Values from experiment

Al2O3 (ceramic, commercial sintered ceramic) was studied experimentally, and its Vickers hardness equals 1700 kgf/mm².